Laboratory data

MoFe2B4 (Ta3B4 type) by measurement -> unit cell a = 3.128 Å, b = 13.7 Å, c = 2.984 Å
TmBa2Cu3O7 (average of several reports) by measurement -> unit cell a = 3.84 Å, b = 3.883 Å, c = 11.574 Å